Experimental results

formula	thermal conductivity (measured) [W/(m K)]
CdSb (polycrystal, p-type, undoped, 298 K)	1.09
MgO (Fm-3m, periclase, 300 K)	60
Be (300 K)	182
P (film, black phosphorus, multilayer flake, in-plane, along armchair)	20
SrCl2 (ceramic, 99% dense, hot pressed with 3 vol% TiO2, corrected for radiation and TiO2, 399.04 K)	1.5765
UO2 (1273 K)	3.35
Al2O3 (ceramic, dense, 300 K)	25.6
LaMgAl11O19 (hexaaluminate, 1273 K)	1.7
(La1.05S1.05)1.14NbS2 (misfit layered, lattice part, textured sample, in-plane, in the basal plane, 950 K)	0.9
Cu6Sn5	34.1
Ti3AlC2 (298 K)	40
Pt (373 K)	72.41
As (hexagonal, 300 K)	50
Cu0.893Au0.107 (composition read as wt%, 273 K)	91
Ta (600 K)	66.6
KCr(SO4)2(H2O)12 (typical value, depends on purity and specimen size, 1 K)	3.2
Fe2B (293 K)	30.1
ZrN (typical recommended value, 298 K)	20
Sn (commercially pure metal, 293 K)	73
SrF2 (cubic, 250 K)	11
SiC (6H, semi-insulating, in the basal plane, 300 K)	393
Ni (Fm-3m, fcc, 373 K)	82.8
Co0.9Ir0.1Sb3 (Im-3, skutterudite, lattice part)	3.2
AlN (ceramic, substrate ceramic)	230